[lab-measured] K2CO3 (298 K): formation enthalpy = -1140 kJ/mol
[lab-measured] FeSO4(H2O) (298 K): formation enthalpy = -1240 kJ/mol
[lab-measured] Y2O3 (298 K): formation enthalpy = -1900 kJ/mol
[lab-measured] HgS (black, cubic, 298 K): formation enthalpy = -54 kJ/mol
[lab-measured] Pr2(SO4)3 (298.15 K): formation enthalpy = -3990 kJ/mol
[lab-measured] CdTe (β): formation enthalpy = -100 kJ/mol
[lab-measured] Pr2O3 (298 K): formation enthalpy = -1810 kJ/mol
[lab-measured] TlF3 (298 K): formation enthalpy = -573 kJ/mol
[lab-measured] Ca3B2O6 (298 K): formation enthalpy = -3420 kJ/mol
[lab-measured] AgSnSe2 (298 K): formation enthalpy = -148 kJ/mol
[lab-measured] CoF2 (298 K): formation enthalpy = -692 kJ/mol
[lab-measured] BaSeO3 (298 K): formation enthalpy = -1040 kJ/mol